- Sr(Zn0.33Ta0.67)O3 (P-3m1, hexagonal ordered Ba(Sr0.33Ta0.67)O3 type): unit cell (lab-measured) a = 5.664 Å, c = 6.951 Å
- NiO1.004 (bunsenite, cubic NaCl type, 50.1 at.% O, prepared at 1000 C): unit cell (lab-measured) a = 4.18 Å
- ZrOS (P213): unit cell (lab-measured) a = 5.696 Å
- HoFe6Sn6 (P6/mmm, YCo6Ge6 type): unit cell (lab-measured) a = 5.398 Å, c = 4.459 Å
- HgBa2Ca2Cu3O8 (Hg-1223): unit cell (lab-measured) a = 3.857 Å, c = 15.7 Å
- Cs (bcc): unit cell (lab-measured) a = 6.14 Å
- CuSO4(H2O)5 (triclinic): unit cell (lab-measured) a = 6.12 Å, b = 10.69 Å, c = 5.96 Å
- DyCo3H1.06 (R-3m, powder, PuNi3 type): unit cell (lab-measured) a = 5.001 Å, c = 26 Å
- HfGa0.1Sb0.9 (cubic): unit cell (lab-measured) a = 5.575 Å
- SnNbS3 (orthorhombic): unit cell (lab-measured) b = 5.71 Å
- HoTiO3 (powder, orthorhombic, Pbnm, 298 K): unit cell (lab-measured) a = 5.347 Å, b = 5.672 Å, c = 7.621 Å
- Te2O5: unit cell (lab-measured) a = 5.368 Å, b = 4.696 Å, c = 7.955 Å
- NbN (film, cubic, grown on MgO (100) at 600 °C): unit cell (lab-measured) a = 4.442 Å
- AlN (cubic (c-AlN), bulk): unit cell (lab-measured) a = 4.045 Å
- TlPbAs3S6 (edenharterite): unit cell (lab-measured) a = 47.45 Å, b = 15.48 Å, c = 5.85 Å
- ZnCrMnO4 (tetragonal spinel, pseudocubic spinel cell, 298 K): unit cell (lab-measured) a = 8.25 Å, c = 8.62 Å
- BaPb0.75Bi0.25O3 (tetragonal, Bi content approximate): unit cell (lab-measured) a = 6.045 Å
- BaFe8(AsO4)6(OH)8(H2O)14 (barium pharmacosiderite, tetragonal): unit cell (lab-measured) a = 7.97 Å, c = 8.1 Å
- ZnSiF6(H2O)6 (R-3, trigonal, I6_1 type): unit cell (lab-measured) a = 9.362 Å, c = 9.695 Å
- Sr(Cu0.5W0.5)O3 (tetragonal perovskite): unit cell (lab-measured) a = 7.66 Å, c = 8.4 Å
- MgCaAl2(PO4)2(OH)4(H2O)7 (angastonite, triclinic, 298 K): unit cell (lab-measured) a = 13.303 Å, b = 27.02 Å, c = 6.107 Å
- Ti2N (P42/mnm, anti-rutile type, 298 K): unit cell (lab-measured) a = 4.943 Å, c = 3.036 Å
- La2Sb (I4/mmm, powder, 298 K): unit cell (lab-measured) a = 4.626 Å, c = 18.06 Å
- In2Te3 (F-43m, zincblende, zincblende cell, Z = 4/3): unit cell (lab-measured) a = 6.158 Å
- Co3Sn2 (orthorhombic, below 550 C form): unit cell (lab-measured) a = 8.18 Å, b = 7.08 Å, c = 5.2 Å
- Er10(C2)2I18 (293 K): unit cell (lab-measured) a = 10.45 Å, b = 17.072 Å, c = 12.371 Å
- Ag2In (γ, γ-brass type): unit cell (lab-measured) a = 9.905 Å
- NdS (Fm-3m, NaCl type, 298 K): unit cell (lab-measured) a = 5.689 Å
- BW2 (I4/mcm, C16): unit cell (lab-measured) a = 5.568 Å, c = 4.744 Å
- Tl2Zn(H2O)6(SeO4)2: unit cell (lab-measured) a = 9.383 Å, b = 12.612 Å, c = 6.317 Å
- NaY(SeO3)2: unit cell (lab-measured) a = 5.397 Å, b = 8.525 Å, c = 12.765 Å
- YBa2(Cu0.94Co0.06)3O7 (polycrystal, tetragonal 123, oxygen-annealed, nominal oxygen content 7): unit cell (lab-measured) a = 3.873 Å, b = 3.873 Å, c = 11.625 Å